composition & method & superconducting temperature [K] \\
\hline
Nb3Ge (Pm-3n, film, A15, onset, sputtered film) & experiment & 23.2 \\
ErRh1.1Sn3.6 (re-entrant superconductor; phase II or III, not distinguished) & experiment & 1.22 \\